When NaF (Fm-3m, NaCl type, for Na-F) is measured, the bond length is 2.3 Å.
Researchers measured Kr (fcc, for Kr-Kr) and found that its bond length is 3.992 Å.
When YBa2Cu3O7 (Ba-O(1), for Ba-O) is measured, the bond length is 2.91 Å.
When Rb2Pt(CN)4Br2 (P21/c, for Pt-Br) is measured, the bond length is 2.485 Å.
When Gd3Zn11 (Immm, La3Al11 type, for Gd-Zn) is measured, the bond length is 3.05 Å.
Researchers measured Cs2I8 (within I2 unit, for I-I) and found that its bond length is 2.8 Å.
Researchers measured NiZr2 (I4/mcm, CuAl2 (C16) type, extrapolated to 0 K, for Ni-Zr) and found that its bond length is 2.761 Å.
Researchers measured PrCl3(H2O)7 (shorter of two bridging Pr-Cl distances, for Pr-Cl) and found that its bond length is 2.885 Å.
Researchers measured BiOCl (P4/nmm, PbFCl type, to four Cl, for Bi-Cl) and found that its bond length is 3.07 Å.
Researchers measured CuO (for Cu-O) and found that its bond length is 1.956 Å.
Researchers measured Cu3PS2.36Se1.64 (Cu1 to mixed chalcogen site 2, for Cu-(S,Se)) and found that its bond length is 2.335 Å.
Researchers measured Li3PO4 (mean over LiO4 tetrahedron, first Li site, for Li-O) and found that its bond length is 1.96 Å.
Researchers measured CoSb (P63/mmc, NiAs type, for Co-Co) and found that its bond length is 2.58 Å.
When TiO2 (P42/mnm, rutile, four shorter bonds of octahedron, for Ti-O) is measured, the bond length is 1.946 Å.
When K2NbOF5 (halogen trans to halogen, for Nb-F) is measured, the bond length is 1.84 Å.
When (NH4)3Tc2Cl8(H2O)2 (metal-metal bond in binuclear ion, for Tc-Tc) is measured, the bond length is 2.13 Å.
When GeAsSe (Pnna, for As-As) is measured, the bond length is 2.45 Å.
Researchers measured RbAuO2 (Cmcm, KCuO2 type, for Rb-O) and found that its bond length is 2.8 Å.
Researchers measured K2CS3(H2O) (P21/c, C-S(3), for C-S) and found that its bond length is 1.708 Å.
When PdP2 (C2/c, monoclinic, shorter of two distances, for Pd-P) is measured, the bond length is 2.335 Å.
Researchers measured MgWO4 (mean metal-anion distance, for Mg-O) and found that its bond length is 2.09 Å.
When K2ZrF6 (terminal F, for Zr-F) is measured, the bond length is 2.038 Å.
Researchers measured SbCl3 (intramolecular bond in molecular crystal, for Sb-Cl) and found that its bond length is 2.36 Å.
When CuCl2 (shortest bonds of distorted octahedron, for Cu-Cl) is measured, the bond length is 2.3 Å.
When RbN3 (body-centred tetragonal, for Rb-N) is measured, the bond length is 3.11 Å.
When La2NiO4 (I4/mmm, tetragonal K2NiF4 type, equatorial bond, for Ni-O, in the basal plane) is measured, the bond length is 1.93 Å.
Researchers measured TiCl3 (α, AsI3 type, for Ti-Cl) and found that its bond length is 2.5 Å.
Researchers measured Fe2Si2O6 (Pbca, orthopyroxene, shortest M1-O bond (O1A), for Fe-O) and found that its bond length is 2.085 Å.
Researchers measured NaN3 (R-3m, CsCl2I type, for N-N) and found that its bond length is 1.17 Å.
Researchers measured Rb6Mo24Se26 (R-3, within Mo(1) triangle, for Mo-Mo) and found that its bond length is 2.646 Å.
When Cs (for Cs-Cs, 298 K) is measured, the bond length is 5.36 Å.
When FeSi2 (tetragonal, for Fe-Si) is measured, the bond length is 2.31 Å.